Values from experiment

As measured, SiO (film) is found to have a breakdown field of 0.4 MV/cm. SrTiO3 (approximate, depends strongly on impurities and flaws, 298 K) was studied experimentally, and its breakdown field equals 0.08 MV/cm. As measured, NaBr (rms optical field, 30 ps laser pulses, bulk) is found to have a breakdown field of 5.67 MV/cm. Ge (Fd-3m, diamond, 300 K) was studied experimentally, and its breakdown field equals 0.08 MV/cm. Al2O3 (ceramic, alumina thin-film substrate) was studied experimentally, and its breakdown field equals 0.303 MV/cm. SiO2 (amorphous, film, CVD from SiCl2H2 + N2O at 900 C, contains chlorine) was studied experimentally, and its breakdown field equals 10 MV/cm. BaTiO3 (film) was studied experimentally, and its breakdown field equals 0.35 MV/cm. As measured, Si3N4 (amorphous, film, deposited at 50-400 C, contains hydrogen (N-H 8-10%)) is found to have a breakdown field of 6 MV/cm.